Values from experiment

compound, source, resistivity [μΩ cm]
Gd (273 K), lab-measured, 140
"Ir (cubic, 273 K)", lab-measured, 4.7
W0.742Re0.258 (1273 K), lab-measured, 55.5
Al (fcc), lab-measured, 2.67
Cs (300.15 K), lab-measured, 22.2
"TiO (approximate value, composition within wide homogeneity range)", lab-measured, 300
Cu (around room temperature), lab-measured, 1.55
Pd (273 K), lab-measured, 9.85
"Ga (along principal axis 1, 298 K)", lab-measured, 55.5
"YBa2Cu3O7 (approximate value, oxygen content 7-delta, in the basal plane, 300 K)", lab-measured, 150
"Zn (conductivity, approximate, 293 K)", lab-measured, 5.88
"NiSi (film, typical value for thermally formed silicide)", lab-measured, 20
Au (bulk value), lab-measured, 2.2
"La (fcc, 298 K)", lab-measured, 70
"Al (polycrystal, commercial-purity grade A5)", lab-measured, 2.7
"Al (99.99% pure, 298 K)", lab-measured, 2.65
"Ce (polycrystal, γ, 298 K)", lab-measured, 74.4
"CoS1.99 (Pa-3, pyrite type, 298 K)", lab-measured, 200
Ru (293 K), lab-measured, 7.2
"Pt0.899Ni0.062Cr0.035Y0.004 (solid-solution alloy, composition converted from wt%)", lab-measured, 29
"ZrC (fcc, pyrolytic deposit)", lab-measured, 63
"V8C7 (approximate, disordered, above transition, 1423 K)", lab-measured, 135
"Yb (polycrystal, 78.2 K)", lab-measured, 13
Mo (1400 K), lab-measured, 35.2